Values from experiment

composition & method & heat capacity [J/(mol K)] \\
\hline
NbB1.963 (zone melted, 299.72 K) & experiment & 48 \\
Al (polycrystal, annealed, EC grade (1350) commercial-purity aluminium) & experiment & 24 \\
ZrO2 (amorphous) & experiment & 55.47 \\
SiO2 (α-cristobalite, 298 K) & experiment & 44.18 \\
Ir & experiment & 24.66 \\
C60 (fullerene, 298.15 K) & experiment & 530 \\
Ta (273 K) & experiment & 25.2 \\
Cr (298.15 K) & experiment & 23.25 \\
MnSiO3 (rhodonite, 298 K) & experiment & 86.44 \\
Hg2I2 (I4/mmm, D3_1 type, 298.15 K) & experiment & 105.8 \\
Zr (P63/mmc, hcp, 298 K) & experiment & 25.4 \\
Gd3Sc2Ga3O12 (Ia-3d, garnet, Cr and Nd co-doped) & experiment & 386 \\
MgO & experiment & 40.8 \\
C (graphite, 298 K) & experiment & 8.7 \\
CoS & experiment & 47.64 \\
Cd (298 K) & experiment & 24 \\